Laboratory data

Task: give the experimental result for NaCrS2 (R-3m, at 400 nm, caswellsilverite, R2 of anisotropic grain, polarised light).
Answer: reflectance 19.3 %

Q: What reflectance has been measured for Fe3S4 (Fd-3m, at 700 nm, greigite, polished section, natural mineral)?
A: 36.3 %.

Task: give the experimental result for Ca3SiO5 (at 589 nm).
Answer: reflectance 7 %

Task: give the experimental result for CuFeSe2 (Pm-3m, at 640 nm, eskebornite, R2, maximum polarisation).
Answer: reflectance 36.4 %

Task: give the experimental result for Cr1.5Fe0.2 (Pm-3m, at 580 nm, ferchromide).
Answer: reflectance 60.4 %

Task: give the experimental result for CaWO4 (I41/a, at 700 nm, scheelite).
Answer: reflectance 12 %

Q: What reflectance has been measured for NiS (at 640 nm, millerite, R2 of anisotropic pair R1-R2, polarised)?
A: 56.8 %.

Task: give the experimental result for ZnCr2O4 (Fd-3m, at 589 nm, zincochromite, spinel).
Answer: reflectance 11.6 %